Experimental results

Mo (for W, 1973 to 2533 K) | experimental | activation energy of diffusion 460 kJ/mol
Ta0.3W0.7 (polycrystal, intrinsic diffusion coefficient, for Ta, 1573 to 2373 K) | experimental | activation energy of diffusion 554 kJ/mol